Laboratory data

Measurements on Cu (full (theoretical) density) yield a density of 8.96 g/cm³.
By experiment, one obtains for Rh2O3 (Pbcn, II, orthorhombic Pbna, 298 K) a density of 8.36 g/cm³.